Measured properties

[experimental] Sb2S2O (kermesite): unit cell = a = 10.784 Å, b = 4.065 Å, c = 10.206 Å
[experimental] LiPN2 (I-42d): unit cell = a = 4.575 Å, c = 7.118 Å
[experimental] BaCO3 (aragonite): unit cell = a = 6.43 Å, b = 8.904 Å, c = 5.314 Å
[experimental] ThRu2 (Fd-3m, MgCu2 type): unit cell = a = 7.649 Å